MnCl2 (zero surface coverage, for 2-chloropentane, 343 to 368 K) | measured | heat of adsorption 11.7 kcal/mol
Mo (physisorption, approximate value, for Xe) | measured | heat of adsorption 8 kcal/mol
Cr2O3 (initial heat, fast chemisorption, for CO) | measured | heat of adsorption 28 kcal/mol
Ni (independent of coverage, for H2, 90 K) | measured | heat of adsorption 22 kcal/mol
W (for O) | measured | heat of adsorption 140 kcal/mol
W ((112) face, M-H bond energy, relative to free H atoms, derived from H2 desorption energy, for H) | measured | heat of adsorption 69 kcal/mol
Ag ((111) face, molecular adsorption, for O2) | measured | heat of adsorption 9.2 kcal/mol
Cr2O3 (largely chemisorption, for N2, 273 K) | measured | heat of adsorption 16 kcal/mol
Mo (film, initial value, falls with coverage, for O2, 298 K) | measured | heat of adsorption 172 kcal/mol
W ((100) face, beta2 state, for N2) | measured | heat of adsorption 78 kcal/mol
Pt ((100) face, fcc, for N2) | measured | heat of adsorption 9 kcal/mol
Ag ((110) face, bond energy relative to gaseous O atom, for O) | measured | heat of adsorption 79.5 kcal/mol
Pt ((111) face, initial heat, for NO) | measured | heat of adsorption 27 kcal/mol
MnCl2 (zero surface coverage, for p-xylene, 413 to 433 K) | measured | heat of adsorption 14.3 kcal/mol
Pd ((111) face, given as desorption energy, for H2) | measured | heat of adsorption 20.8 kcal/mol
W (film, initial heat, evaporated film, for O2) | measured | heat of adsorption 194 kcal/mol
C (powder, graphite, graphitized carbon black Sterling FTG, isosteric, zero coverage, for C6H14) | measured | heat of adsorption 10.2 kcal/mol
W (for NH3) | measured | heat of adsorption 66 kcal/mol
W ((100) face, β2 state, for H2, 78 K) | measured | heat of adsorption 32.3 kcal/mol
C (graphite, graphitized carbon black, isosteric, zero-coverage limit, for CCl4, 372 to 463 K) | measured | heat of adsorption 8.35 kcal/mol
ZnO (reduced catalyst surface, for CO, 273 to 293 K) | measured | heat of adsorption 20.6 kcal/mol
CoO (outgassed surface, for CO2) | measured | heat of adsorption 22 kcal/mol
C (powder, graphite, graphitized carbon black Sterling FTG, isosteric, zero coverage, for C3H8) | measured | heat of adsorption 6.7 kcal/mol
Ni ((111) face, bond energy per adsorbed atom, for N) | measured | heat of adsorption 135 kcal/mol